Q: What melting point has been measured for SrMoO4?
A: 1457 °C.

Task: give the experimental result for AgInP2Se6 (trigonal, congruent).
Answer: melting point 673 °C

Q: What melting point has been measured for Li2Mo2O7?
A: 600 °C.

Task: give the experimental result for Nd (Im-3m, bcc).
Answer: melting point 1021 °C